Reported measurements

Task: give the experimental result for Zn (P63/mmc, hcp, heat of sublimation at 0 K, 0 K).
Answer: cohesive energy 31.4 kcal/mol

Q: What cohesive energy has been measured for CaS (Fm-3m, rock salt)?
A: 219.1 kcal/mol.

Task: give the experimental result for P (heat of atomization at 298 K, 298 K).
Answer: cohesive energy 79.8 kcal/mol

Q: What cohesive energy has been measured for V (standard sublimation enthalpy)?
A: 121.9 kcal/mol.

Task: give the experimental result for Zn (sublimation energy at 25 C, 298 K).
Answer: cohesive energy 31.19 kcal/mol

Q: What cohesive energy has been measured for Ta (enthalpy of atomization at 298.15 K, 298 K)?
A: 186.8 kcal/mol.

Q: What cohesive energy has been measured for Cs (heat of atomisation)?
A: 19 kcal/mol.

Task: give the experimental result for La (heat of atomization, 300 K).
Answer: cohesive energy 102 kcal/mol